Laboratory data

Pa (tetragonal, for Pa-Pa) by measurement -> bond length 3.2 Å
MoOPO4 (NbOPO4 type, single short bond in distorted MO6 octahedron, for Mo-O) by measurement -> bond length 1.7 Å
KIrCl5NO(H2O) (Pnma, for Ir-N) by measurement -> bond length 1.8 Å
Al2SiO5 (P-1, kyanite, Al(I) site, sixfold coordinated, for Al-O) by measurement -> bond length 1.9 Å
KN3 (body-centred tetragonal, for K-N) by measurement -> bond length 3 Å
HgBa2Ca2Cu3O8 (Hg-1223, Cu2-O in plane, for Cu-O) by measurement -> bond length 1.9 Å
PbO2 (rutile type, four of the six M-X bonds, for Pb-O) by measurement -> bond length 2.2 Å
Cd(NO3)2(H2O)4 (Cd to water oxygen, longer pair of bonds, for Cd-O) by measurement -> bond length 2.3 Å
Ti4O7 (average over Ti(4)O6 octahedron, for Ti-O, 140 K) by measurement -> bond length 2 Å
YBa2Cu3O7 (for Y-O) by measurement -> bond length 2.4 Å
U3Si2 (for Si-Si) by measurement -> bond length 2.3 Å
As4S3 (Pnma, dimorphite, intramolecular, both modifications I and II, for As-As) by measurement -> bond length 2.4 Å